Measured properties

compound, source, Grüneisen parameter
NaCl (298 K), measured, 1.63